compound, source, superconducting temperature [K]
Bi2Sr2CaCu2O8.25, measured, 96
Ti0.84Mo0.16 (zero field), measured, 4.2
"YBa2Cu3O7 (Ortho I orthorhombic, oxygen deficiency x approximately 0)", measured, 93
NbB, measured, 8.3
SnMo6S8 (Chevrel), measured, 14
Re2Y (C14), measured, 1.8
Bi0.5NiSb0.5, measured, 2
"Nb3In (Pm-3n, β-W, synthesised at 40-70 kbar, 1100 C)", measured, 9.2
"HgBa2CaCu2O6 (Hg-1212, approximate, typical value)", measured, 120
Ni0.2475Zr0.5025Ti0.25 (amorphous), measured, 2.6
"K3C60 (powder, onset, nominal composition, low superconducting fraction)", measured, 18
"NbN (powder, combustion-synthesized)", measured, 14
Zr (crystalline), measured, 0.7
TbMo6S8 (Chevrel phase), measured, 1.4
"PdTe2 (P-3m1, CdI2 type, before pyridine intercalation)", measured, 1.4
Ta0.335Nb0.335Hf0.11Zr0.11Ti0.11 (bcc), measured, 7.7
K0.8La0.2BiO3 (cubic perovskite), measured, 12
"Am (Fm-3m, fcc)", measured, 1
InMo3Se3, measured, 3
"La1.85Sr0.15CuO4 (polycrystal, average of several reports)", measured, 37
Nb2SC (C content x = 0.8-1), measured, 5
"Nb0.25Ti0.5Hf0.25 (Im-3m, polycrystal, bcc, cold-worked wire, quenched from 1100 C)", measured, 6.9
"YBa2Cu3O6.41 (polycrystal, orthorhombic, transition midpoint)", measured, 22
"V3Ga (Pm-3n, A15)", measured, 14